Values from experiment

Researchers measured NdPO4 (P21/c, monazite) and found that its melting point is 1975 °C. When S is measured, the melting point is 119 °C. When MgSiO3 (enstatite (including clinoenstatite and protoenstatite), incongruent, to forsterite plus liquid) is measured, the melting point is 1557 °C. When K2Pb(WO4)2 is measured, the melting point is 840 °C. When K2Cd3Te4 (orthorhombic, incongruent) is measured, the melting point is 690 °C. When Cu2CdSiTe4 (tetragonal, incongruent) is measured, the melting point is 650 °C. Researchers measured Pr (99.8% pure) and found that its melting point is 932 °C. Researchers measured SnCl2 and found that its melting point is 239 °C. When Rh (face-centered cubic) is measured, the melting point is 1966 °C. When Rh is measured, the melting point is 2000 °C. When Ti (purity above 99%) is measured, the melting point is 1670 °C. When ThO2 (Fm-3m, fluorite) is measured, the melting point is 3377 °C.